Laboratory data

[measured] PbFe0.5Ta0.5O3 (perovskite, for Fe, 298 K): quadrupole splitting = 0.44 mm/s
[measured] GdFe5Al7 (I4/mmm, ThMn12 type, for Gd): quadrupole splitting = 0.4 mm/s
[measured] K2SnCl4(H2O) (for Sn, 80 K): quadrupole splitting = 0.89 mm/s
[measured] FePO4 (P3121, α, for Fe, 35 K): quadrupole splitting = 0.7 mm/s
[measured] BaFe2S3 (for Fe, 300 K): quadrupole splitting = 0.6 mm/s
[measured] FeO(OH) (akaganeite (β), paramagnetic outer doublet, O3(OH)3 site, approximate, for Fe): quadrupole splitting = 0.95 mm/s
[measured] RuO2 (half e2qQ of the excited state, for Ru, 4.2 K): quadrupole splitting = 0.5 mm/s
[measured] Zr0.35Cu0.575Fe0.075 (amorphous, for Fe): quadrupole splitting = 0.375 mm/s
[measured] BaFe12O19 (powder, hexaferrite, 4f2 site, magnetic sextet, for Fe, 300 K): quadrupole splitting = 0.16 mm/s
[measured] FeSiO3 (pyroxene, Fe2+ at M1, 3Fe neighbours, synthetic, for Fe, 298 K): quadrupole splitting = 2.49 mm/s
[measured] FeFe(CN)6 (low-spin Fe(III) site, for Fe, 77 K): quadrupole splitting = 0.43 mm/s
[measured] FeS2 (Pnnm, marcasite, for Fe, 81 K): quadrupole splitting = 0.504 mm/s